Laboratory data

K4Fe(CN)6(H2O)3 (298 K) by measurement -> standard entropy 599.7 J/(mol K)
BaS (298.15 K) by measurement -> standard entropy 78.4 J/(mol K)
ScF3 (298.15 K) by measurement -> standard entropy 97.9 J/(mol K)
Au2O3 (298 K) by measurement -> standard entropy 125.5 J/(mol K)
K3Fe(CN)6 (P21/c, monoclinic, 298 K) by measurement -> standard entropy 420 J/(mol K)
SnS (α, 298 K) by measurement -> standard entropy 77 J/(mol K)
Fe3O4 (Fd-3m, magnetite, 298 K) by measurement -> standard entropy 146.5 J/(mol K)
Ag2Se (α, 298 K) by measurement -> standard entropy 149.9 J/(mol K)
PbCl2 (Pnma, PbCl2 type, 298 K) by measurement -> standard entropy 136 J/(mol K)
ScF3 (298 K) by measurement -> standard entropy 92 J/(mol K)
VO (Fm-3m, NaCl type, 298.15 K) by measurement -> standard entropy 39.011 J/(mol K)
As (α (grey, rhombohedral), 298 K) by measurement -> standard entropy 35 J/(mol K)
SiC (β, cubic, 298 K) by measurement -> standard entropy 16.6 J/(mol K)
AlN (298 K) by measurement -> standard entropy 20 J/(mol K)
HfTe5 (298.15 K) by measurement -> standard entropy 274.3 J/(mol K)
SrO (Fm-3m, 298.15 K) by measurement -> standard entropy 55.58 J/(mol K)
Ag2S (low-temperature form, transition at 448 K) by measurement -> standard entropy 144 J/(mol K)
TiN (Fm-3m, rock-salt, 298 K) by measurement -> standard entropy 30.11 J/(mol K)
CaAl2Si2O8 (anorthite, 298.15 K) by measurement -> standard entropy 200.19 J/(mol K)
LiF (298.15 K) by measurement -> standard entropy 35.65 J/(mol K)
CrCl2 (orthorhombic) by measurement -> standard entropy 115 J/(mol K)
NiF2 (tetragonal, 298 K) by measurement -> standard entropy 74 J/(mol K)
Au(OH)3 (precipitated) by measurement -> standard entropy 189.5 J/(mol K)
Ca10(PO4)6(OH)2 (298 K) by measurement -> standard entropy 780.7 J/(mol K)